Experiment gives Fe0.71Ni0.29 (Fm-3m, fcc (austenite)) a stacking-fault energy of 0.04 J/m².
Experiment gives CrFeCoNiPd (298 K) a stacking-fault energy of 0.066 J/m².
Experiments find that Ag (intrinsic stacking fault) has a stacking-fault energy of 0.017 J/m².
Experiments find that Cu (intrinsic fault) has a stacking-fault energy of 0.045 J/m².
Experiment gives Cu0.95Al0.05 (intrinsic fault, 298 K) a stacking-fault energy of 0.02 J/m².
Experiments find that Cd has a stacking-fault energy of 0.17 J/m².
Experiment gives Cu0.927Sn0.073 (intrinsic fault, 298 K) a stacking-fault energy of 0.015 J/m².
Experiments find that Mo0.97V0.03Si2 (I4/mmm, (110) face, C11b, nominal composition) has a stacking-fault energy of 0.321 J/m².